In the laboratory, GaAs ((110) face, 1e+17 carriers per cm³, n-type, metal deposited as clusters on Xe buffer layer, about 35 A coverage, approximate metal-independent value, with Al) shows a Schottky barrier for electrons of 320 meV.

In the laboratory, MoS2 (few-layer, n-type, at flatband voltage, approximate, with Sc) shows a Schottky barrier for electrons of 30 meV.

In the laboratory, MoS2 (from transistor contacts, with Pt) shows a Schottky barrier for electrons of 230 meV.

According to lab measurements, Si (n-type, with TaSi2) has a Schottky barrier for electrons of 600 meV.